Experimental results

According to lab measurements, ThSe (Fm-3m, NaCl type) has a unit cell of a = 5.875 Å.
According to lab measurements, VB (Bf, orthorhombic) has a unit cell of c = 2.98 Å.